Experimental results

Task: give the experimental result for Sb.
Answer: density 6.698 g/cm³